In the laboratory, Ba7Nb3.8Cr0.2MoO20.1 (hexagonal perovskite-related, 3d5/2, for Ba) shows a core-level binding energy of 780.3 eV. In the laboratory, Mn (2s, for Mn) shows a core-level binding energy of 769.5 eV. In the laboratory, Gd (4p1/2, for Gd) shows a core-level binding energy of 289 eV. According to lab measurements, Y (N1, for Y) has a core-level binding energy of 46 eV.